As measured, NaBO2(H2O)2 (293 K) is found to have a density of 1.91 g/cm³. As measured, Na4SnTe4 (orthorhombic) is found to have a density of 4.097 g/cm³. Fe2SiO4 (fayalite, 298 K) was studied experimentally, and its density equals 4.393 g/cm³. As measured, Ba3Fe26O41 (Z-type hexagonal ferrite) is found to have a density of 5.33 g/cm³. As measured, Cd3Sb2 (monoclinic) is found to have a density of 7.07 g/cm³. Na2MnGe2Se6 (tetragonal, calculated from X-ray cell, 153 K) was studied experimentally, and its density equals 4.15 g/cm³. CsZnGdSe3 (orthorhombic, X-ray density from lattice parameters, 153 K) was studied experimentally, and its density equals 5.439 g/cm³. As measured, Pb5Bi2Te2S6 (hitachiite, trigonal, calculated from X-ray cell) is found to have a density of 7.54 g/cm³. Al (rolled) was studied experimentally, and its density equals 2.71 g/cm³. As measured, CaCO3 (R-3c, calcite, printed as specific gravity) is found to have a density of 2.72 g/cm³. Li2SO4 (298 K) was studied experimentally, and its density equals 2.22 g/cm³. As measured, Co8As3O16 (R-3m, cobalt aerugite) is found to have a density of 5.32 g/cm³. Ca2B5O9Cl(H2O) (Cc, hilgardite-4M, measured specific gravity) was studied experimentally, and its density equals 2.71 g/cm³. MgFe2O4 (spinel) was studied experimentally, and its density equals 4.52 g/cm³. Sb2S3 was studied experimentally, and its density equals 4.63 g/cm³. K2V4Al2Si6O20(OH)4 (roscoelite) was studied experimentally, and its density equals 2.97 g/cm³.